Reported measurements

| formula | density [g/cm³], experimental |
|---|---|
| Ag (rounded value, 298 K) | 10.5 |
| PrFeO3 (Pnma, orthorhombic) | 6.79 |
| SiO2 (tridymite) | 2.17 |
| Cu3YTe3 (P-3, trigonal) | 6.3 |